Experimental results

composition & method & standard entropy [J/(mol K)] \\
\hline
BeCl2(H2O)4 & experiment & 243 \\
KBO2 (R-3c, 298 K) & experiment & 79.98 \\
Sn (white, 298 K) & experiment & 51.46 \\
P4S10 (P-1, 298 K) & experiment & 381.7 \\
P4O10 (298 K) & experiment & 228 \\
Ag (298 K) & experiment & 43 \\
NaBr (298 K) & experiment & 86.8 \\
Nd (298 K) & experiment & 71.02 \\
Mg(OH)2 (P-3m1, brucite, 298 K) & experiment & 63.11 \\
VO (298 K) & experiment & 38.91 \\
BaBr2 (298 K) & experiment & 148.6 \\
Sr2Ta2O7 (298.15 K) & experiment & 245.41 \\